Laboratory data

[lab-measured] Ti3SiC2 (ceramic): Young's modulus = 310 GPa
[lab-measured] V (293 K): Young's modulus = 133 GPa